Values from experiment

By experiment, one obtains for MgO (at 5100 nm) a refractive index of 1.63.
By experiment, one obtains for CuCl (at 548 nm, cubic (-43m)) a refractive index of 1.991.
Measurements on Sn (film, at 730 nm, white tin, 293 K) yield a refractive index of 2.18.
By experiment, one obtains for BaB2O4 (at 589.3 nm, β, along c) a refractive index of 1.5525.